{"formula": "C (Fd-3m, diamond, 300 K)", "source": "experimental", "microindentation hardness [GPa]": 86}